Experimental results

formula	ferroelectric Curie temperature (measured) [°C]
Bi0.36Sc0.36Pb0.64Ti0.64O3 (ceramic, perovskite, morphotropic phase boundary)	450
Ba0.6Sr0.4TiO3	10